By experiment, one obtains for Al2O3 (corundum, approximate, 298 K) a density of 4 g/cm³.